Reported measurements

[measured] GaP (F-43m, zinc blende, 300 K): electron mobility = 190 cm²/(V s)